For Al₂₃O₂₇N₅, E_g = 6.2 eV.

The band gap in CeTi₂O₆ amounts to 2.7 eV.